Q: What heat capacity has been measured for ZnSe (294 K)?
A: 47.6 J/(mol K).

Task: give the experimental result for Ti (α, 294 K).
Answer: heat capacity 25.8 J/(mol K)

Task: give the experimental result for MnS2 (298 K).
Answer: heat capacity 70.1 J/(mol K)

Q: What heat capacity has been measured for C (298 K)?
A: 8.52 J/(mol K).